Experimental results

GdBa2Cu3O7.08 (orthorhombic, as grown under 1 atm O2) by measurement -> unit cell a = 3.84 Å, b = 3.899 Å, c = 11.703 Å
CaVO3 (perovskite, cubic or pseudocubic perovskite cell) by measurement -> unit cell a = 3.76 Å
GdRh3 (P63/mmc, CeNi3 type) by measurement -> unit cell a = 5.242 Å, c = 17.38 Å
AgSm5S8 (I-43d, Th3P4 type) by measurement -> unit cell a = 8.444 Å
CdY4S7 (monoclinic) by measurement -> unit cell b = 3.83 Å
Ag8SiS6 (orthorhombic) by measurement -> unit cell a = 15.024 Å
GaAs (film, low-temperature MBE, 0.20% As antisites) by measurement -> unit cell a = 5.655 Å
Cr2GaC (P63/mmc, Cr2AlC type) by measurement -> unit cell a = 2.898 Å, c = 12.651 Å
Co2FeGe (298 K) by measurement -> unit cell a = 5.738 Å
V (bcc, 293 K) by measurement -> unit cell a = 3.029 Å
La0.1Y0.26Ca0.46Sr0.18MnO3 (polycrystal, orthorhombic) by measurement -> unit cell a = 5.386 Å, b = 5.369 Å, c = 7.55 Å
BaSm4(SiO4)3Se (hexagonal, 153 K) by measurement -> unit cell a = 9.869 Å, c = 6.851 Å
Na3InP3O9N (cubic) by measurement -> unit cell a = 9.6 Å
Ba1.6PCl0.2 (I-43d, anti-Th3P4 type) by measurement -> unit cell a = 9.76 Å
KHoS2 (R-3m, NaFeO2 type) by measurement -> unit cell a = 4.01 Å, c = 21.8 Å
NbSe2Br2 (monoclinic) by measurement -> unit cell a = 6.76 Å, b = 11.53 Å, c = 7.2 Å
PdH0.66 (powder, β, fcc metal lattice, deuteride (H is deuterium), H content estimated from pressure-composition curve, 298 K) by measurement -> unit cell a = 4.036 Å
KSb5S8 (Pn setting) by measurement -> unit cell a = 8.13 Å, b = 19.5 Å, c = 9.06 Å
AgZn (Pm-3m, CsCl type (B2)) by measurement -> unit cell a = 3.162 Å
In2Se3 (β, defect wurtzite) by measurement -> unit cell a = 4.025 Å
NaAlSi2O6(H2O) (analcime, cubic) by measurement -> unit cell a = 13.738 Å
Ca2MnO3.85F0.15 (I4/mmm, powder, K2NiF4 type, along c, 298 K) by measurement -> unit cell c = 12.03 Å
PrInAu (P-62m, powder, Fe2P type) by measurement -> unit cell a = 7.7 Å
Pu (monoclinic) by measurement -> unit cell a = 6.182 Å, b = 4.826 Å, c = 10.956 Å
NiMn (P4/mmm, film, L1_0 (CuAu-I type), face-centred tetragonal cell, 15 nm film on Fe4N/mica, unbent) by measurement -> unit cell a = 3.6 Å, c = 3.73 Å
Cl (Cl type, below -102 °C) by measurement -> unit cell a = 6.24 Å, b = 4.48 Å, c = 8.26 Å
CuNaPO4 (α) by measurement -> unit cell a = 9.708 Å, b = 4.805 Å, c = 7.166 Å
HfGe2 (ZrSi2 type) by measurement -> unit cell a = 3.815 Å, c = 3.779 Å
K3Ca2NaAl8Si8O32(H2O)12 (flörkeite) by measurement -> unit cell a = 19.965 Å, b = 14.274 Å, c = 8.704 Å
Cu0.58Pb12.72Sb7.04Bi0.24S24 (meneghinite) by measurement -> unit cell a = 24.08 Å, b = 4.128 Å, c = 11.369 Å
Nb4Co2N (Fd-3m, eta (filled Ti2Ni type)) by measurement -> unit cell a = 11.61 Å
U3O7 (α) by measurement -> unit cell a = 5.46 Å, c = 5.4 Å